Experiments find that MgSO4(H2O)6 (at 589 nm, hexahydrite, low birefringence) has a refractive index of 1.45. Experiments find that ZnSe (at 6000 nm) has a refractive index of 2.4258. Experiments find that Zn3(PO4)2(H2O)4 (at 589 nm, least principal value) has a refractive index of 1.574. Experiments find that MgF2 (at 589 nm, tetragonal, single value for anisotropic crystal) has a refractive index of 1.38. Experiment gives CaWO4 (at 589 nm, scheelite, mean index) a refractive index of 1.92. Experiments find that (NH4)2PtCl4 (at 589 nm, along c) has a refractive index of 1.574. Experiments find that SiO2 (amorphous, at 3700 nm, fused silica) has a refractive index of 1.4. Experiments find that KTa0.65Nb0.35O3 (tetragonal perovskite, along c) has a refractive index of 2.28. Experiments find that BaSO4 (at 589 nm, barytes, middle principal value) has a refractive index of 1.637. Experiment gives Zn (at 690 nm) a refractive index of 2.62. Experiments find that (VO)2H2(SO4)3(H2O)15 (at 589 nm, minasragrite, greatest principal value) has a refractive index of 1.545. Experiment gives ZnSe (ceramic, at 10000 nm, hot pressed) a refractive index of 2.407. Experiment gives Al(OH)3 (at 589 nm, gibbsite, greatest principal value) a refractive index of 1.588. Experiment gives K2Ce(NO3)5(H2O)2 (at 400.5 nm, greatest principal value) a refractive index of 1.5999. Experiment gives NaAlSi3O8 (P-1, at 589 nm, albite, least principal value) a refractive index of 1.529. Experiment gives Ca4B8O15Cl2(H2O)22 (at 589 nm, hydrochlorborite, greatest principal value) a refractive index of 1.5199. Experiments find that Ca6(Al12Si18O60)(H2O)36 (at 589 nm, cowlesite, natural, original occurrences, least principal value) has a refractive index of 1.512. Experiments find that Na2Al2Si3O10(H2O)2 (at 589 nm, natrolite, greatest principal value, 298 K) has a refractive index of 1.493. Experiments find that Cu2O (Pn-3m, cuprite, mean visible light, rounded) has a refractive index of 2.85. Experiments find that InN (P63mc, film, at 660 nm, wurtzite, n-type) has a refractive index of 3.12. Experiments find that Ba3La(NbO4)3 (at 589 nm, middle principal value) has a refractive index of 2.27. Experiment gives SiO2 (at 434.047 nm, quartz, absolute index (relative to vacuum), along c, 228 K) a refractive index of 1.5633. Experiments find that ZnS (P63mc, at 632.8 nm, wurtzite, in the basal plane) has a refractive index of 2.352. Experiments find that CaCO3 (Pnma, at 656 nm, aragonite, middle principal value) has a refractive index of 1.6772. Experiment gives CdS (film, at 600 nm, crystalline film) a refractive index of 2.5. Experiment gives MgGa2O4 (at 800 nm, spinel) a refractive index of 1.869. Experiment gives CaHBO3 (at 589 nm, least principal value) a refractive index of 1.555. Experiments find that PbF2 (Fm-3m, at 400 nm, fluorite) has a refractive index of 1.818. Experiments find that SiO2 (amorphous, at 486 nm, fused silica) has a refractive index of 1.463. Experiments find that Ca2Al2.19Fe0.81Si3O12(OH) (at 589 nm, epidote, greatest principal value) has a refractive index of 1.771. Experiment gives ZnSiAs2 (I-42d, at 700 nm, along c) a refractive index of 3.6201. Experiment gives Ag (at 775 nm) a refractive index of 0.166.